Experimental results

## Fe1.1Te0.5Se0.5 (P4/nmm, powder, tetragonal PbO type)
Lab-measured results
unit cell: a = 3.802 Å, c = 6.01 Å

## Eu2TeO6 (hexagonal)
Lab-measured results
unit cell: a = 10.63 Å, c = 10.06 Å

## Ni(OH)2 (P-3m1, brucite type)
Lab-measured results
unit cell: a = 3.13 Å

## Zn7(OH)3(SO4)(VO4)3 (hexagonal)
Lab-measured results
unit cell: a = 12.813 Å, c = 5.143 Å

## YCr0.75Re0.25B4 (298 K)
Lab-measured results
unit cell: a = 5.943 Å, b = 11.488 Å, c = 3.496 Å

## Ta2C (α, hexagonal)
Lab-measured results
unit cell: a = 3.105 Å, c = 4.944 Å

## Sr2Ga2S5
Lab-measured results
unit cell: a = 12.523 Å, b = 12.034 Å, c = 11.18 Å

## TiN1.16 (Fm-3m, rock salt)
Lab-measured results
unit cell: a = 4.213 Å

## CoTe2 (P-3m1, CdI2 type, nominal composition)
Lab-measured results
unit cell: a = 3.792 Å, c = 5.414 Å

## U (α)
Lab-measured results
unit cell: a = 2.836 Å, b = 5.867 Å, c = 4.935 Å

## K2BaFe(NO2)6 (J2_1 or related cubic structure)
Lab-measured results
unit cell: a = 10.45 Å

## SrSnO3 (perovskite, distorted perovskite, multiple cell)
Lab-measured results
unit cell: a = 8.07 Å, b = 8.07 Å, c = 8.07 Å